KBr (at 1592 Hz, along [100], 300 K) | measured | static permittivity 4.8808